{"formula": "Ti (IPTS-68 scale)", "source": "experimental", "melting point [K]": 1943}
{"formula": "Mg(NO3)2(H2O)6 (monoclinic)", "source": "experimental", "melting point [K]": 363.1}
{"formula": "Na2SO4", "source": "experimental", "melting point [K]": 1157}
{"formula": "Nb (bcc)", "source": "experimental", "melting point [K]": 2745}
{"formula": "InP", "source": "experimental", "melting point [K]": 1345}
{"formula": "H2 (solid, triple point, equilibrium hydrogen)", "source": "experimental", "melting point [K]": 13.804}
{"formula": "O2 (solid, triple point, ITS-90 fixed point)", "source": "experimental", "melting point [K]": 54.358}
{"formula": "U0.45Pu0.55C (solidus)", "source": "experimental", "melting point [K]": 2193}
{"formula": "H4P2O7 (form II)", "source": "experimental", "melting point [K]": 347.7}
{"formula": "ZnP2 (P21/c, β, monoclinic)", "source": "experimental", "melting point [K]": 1265}
{"formula": "Ba2P2O7 (congruent)", "source": "experimental", "melting point [K]": 1703}
{"formula": "Xe (solid, freezing temperature at 1 atm)", "source": "experimental", "melting point [K]": 161.3}
{"formula": "P4O6", "source": "experimental", "melting point [K]": 297.1}
{"formula": "Cl2 (solid)", "source": "experimental", "melting point [K]": 171.15}
{"formula": "Ag2S (cubic)", "source": "experimental", "melting point [K]": 1118}
{"formula": "TaC", "source": "experimental", "melting point [K]": 4200}
{"formula": "Nd2S3", "source": "experimental", "melting point [K]": 2480}
{"formula": "TaC", "source": "experimental", "melting point [K]": 4164}
{"formula": "Kr (solid)", "source": "experimental", "melting point [K]": 116.6}
{"formula": "CoSi (P213, cubic)", "source": "experimental", "melting point [K]": 1693}
{"formula": "InP", "source": "experimental", "melting point [K]": 1340}
{"formula": "Ag2S (beta, cubic)", "source": "experimental", "melting point [K]": 1098}
{"formula": "UO2 (ceramic, approximate)", "source": "experimental", "melting point [K]": 3075}
{"formula": "BaZrO3 (perovskite)", "source": "experimental", "melting point [K]": 2963}